Experimental results

| formula | unit cell, measured |
|---|---|
| KF (fcc, 298 K) | a = 5.344 Å |
| Sm(OH)3 (P63/m) | a = 6.368 Å, c = 3.683 Å |
| Tl2CaBa2Cu2O8 (rounded value) | c = 29 Å |
| MnO2 (P42/mnm, β, rutile type) | a = 4.395 Å, c = 2.86 Å |
| Li0.55Zn0.2Ti0.2V0.05Fe2O4 (ceramic, spinel) | a = 8.352 Å |
| ZnCr2S4 (Fd-3m, spinel) | a = 9.98 Å |
| PbTm0.5Nb0.5O3 (ceramic, perovskite, pseudo-monoclinic, pseudo-monoclinic perovskite subcell, 298 K) | a = 4.177 Å, b = 4.119 Å, c = 4.177 Å |
| NdScO3 (orthorhombic) | a = 5.574 Å, b = 5.771 Å, c = 7.998 Å |
| Ti0.55Fe0.45 (Pm-3m, B2 (CsCl type), metastable, splat-cooled) | a = 2.995 Å |
| Y0.05Mo0.05Er0.15Bi0.75O1.575 (Fm-3m, ceramic, δ (face-centred cubic), 298 K) | a = 5.52 Å |
| ZnSnAs2 (F-43m, zincblende, disordered cations, high-temperature cubic form) | a = 5.851 Å |
| HgGa2Se4 (I-4) | a = 5.7 Å |
| KZn4Ga5Se12 (rhombohedral, hexagonal axes) | a = 14.023 Å, c = 9.517 Å |
| SrHg (cubic) | a = 3.922 Å |
| SrMn8O16 (strontiomelane, natural sample) | a = 10 Å, b = 5.758 Å, c = 9.88 Å |
| CsPaF6 (orthorhombic) | a = 6.14 Å, b = 12.56 Å, c = 8.06 Å |
| Mg5Al5Si6O21(OH)7 (powder, pumpellyite) | a = 8.544 Å, b = 5.717 Å, c = 18.491 Å |
| Ca0.68Mn0.44Mg0.88Si2O6 (manganoan diopside (clinopyroxene)) | a = 9.76 Å, b = 8.93 Å, c = 5.27 Å |
| Ca2MgAl2(SiO4)(Si2O7)(OH)2(H2O) (pumpellyite-(Mg)) | b = 5.904 Å |
| Sr (P63/mmc, hcp, 573 K) | a = 4.32 Å, c = 7.056 Å |
| Ta2B (tetragonal) | a = 5.783 Å |
| Zr(Cr0.4Fe0.6)2 (P63/mmc, powder, C14, in oxidized Zr(Cr0.4Fe0.6)2 powder, 298 K) | a = 5.015 Å, c = 8.206 Å |
| KBr (cubic) | a = 6.57 Å |
| Al13Fe4 (λ, monoclinic) | a = 15.489 Å, b = 8.083 Å, c = 12.476 Å |